{"formula": "YBa2Cu3O6 (powder, tetragonal)", "source": "measured", "bulk modulus [GPa]": 125}
{"formula": "Mg2SiO4 (polycrystal, β)", "source": "measured", "bulk modulus [GPa]": 163}